Experiment gives C (Fd-3m, diamond) a Knoop hardness of 62 GPa.